BaGa2SnSe6
Band gap: 1.95 eV

tetraindium triselenide (In4Se3)
Band gap: 0.65 eV